Experimental results

[experimental] Mg2Ni (Ni-site Debye temperature only, from gamma-ray scattering): Debye temperature = 420 K
[experimental] B (R-3m, β-rhombohedral, 0 K): Debye temperature = 1300 K
[experimental] CaF2 (Fm-3m, fluorite, elastic): Debye temperature = 513.6 K
[experimental] Ti (Bloch-Grüneisen fit, high-temperature value (theta/3 to theta), resistivity): Debye temperature = 342 K
[experimental] W (low-temperature limit, approximate): Debye temperature = 400 K
[experimental] Co (from specific heat at T near half the Debye temperature, calorimetric): Debye temperature = 440 K
[experimental] VN (Fm-3m, B1, computed per mole of metal atoms, not per mole of all atoms, calorimetric): Debye temperature = 420 K
[experimental] AgCl (from specific heat at T near half the Debye temperature, calorimetric): Debye temperature = 180 K
[experimental] LaAg (cubic, calorimetric): Debye temperature = 125 K
[experimental] Zr (calorimetric): Debye temperature = 290 K
[experimental] C (Fd-3m, diamond, approximate value, fitted near half the Debye temperature, calorimetric): Debye temperature = 1950 K
[experimental] Si (calorimetric): Debye temperature = 625 K
[experimental] Mo (low-temperature limit (0 K), calorimetric): Debye temperature = 425 K
[experimental] PbS (from measured sound speeds, elastic, 300 K): Debye temperature = 213 K
[experimental] Cs (Im-3m, bcc, 0 K): Debye temperature = 40 K
[experimental] Zn3P2 (P42/nmc, tetragonal): Debye temperature = 320 K
[experimental] NbC (Fm-3m, NaCl type, calorimetric): Debye temperature = 761 K
[experimental] Tl (non-cubic crystal, approximate average value, calorimetric): Debye temperature = 93 K
[experimental] CaO (elastic, 298 K): Debye temperature = 673 K
[experimental] Pt: Debye temperature = 240 K
[experimental] Mg43.0Zn42.1Al14.9 (2/1 approximant): Debye temperature = 310 K
[experimental] Ni (resistivity): Debye temperature = 472 K
[experimental] AgBr (effective value at T near half the Debye temperature, calorimetric): Debye temperature = 140 K
[experimental] LiBr (from measurements near half the Debye temperature): Debye temperature = 340 K
[experimental] Ti (from specific heat near T = half the Debye temperature, calorimetric): Debye temperature = 355 K
[experimental] Lu (P63/mmc, hcp, diffraction, 298 K): Debye temperature = 148 K
[experimental] YbCu2Si2 (from 10-14 K fit, T^3 term includes electronic 4f contribution, calorimetric): Debye temperature = 334 K
[experimental] Pt (chosen to fit specific heat at 100-300 K, calorimetric, 100 to 300 K): Debye temperature = 225 K
[experimental] NaCl (from measurements near half the Debye temperature): Debye temperature = 297 K
[experimental] Li (calorimetric): Debye temperature = 369 K
[experimental] Fe (representative value): Debye temperature = 420 K
[experimental] LiIO3 (hexagonal, Hill average of measured adiabatic single-crystal elastic constants, elastic, 298 K): Debye temperature = 311.2 K